In the laboratory, Li13Sn5 (P-3m1) shows a unit cell of a = 4.7 Å, c = 17.12 Å.
According to lab measurements, Rb3P3O9(H2O) (triclinic, recalculated setting) has a unit cell of a = 10.24 Å, b = 7.778 Å, c = 7.813 Å.
In the laboratory, Ag2CdSnS4 (wurtzite-like, 300 K) shows a unit cell of a = 4.111 Å, b = 7.038 Å, c = 6.685 Å.
According to lab measurements, Ni5P2 (powder, LT, Ni5P2 type, 298 K) has a unit cell of c = 12.322 Å.